Experimental results

- La5Zn0.5Ti3.5O15 (ceramic, at 5.3 GHz): static permittivity (measured) 36.5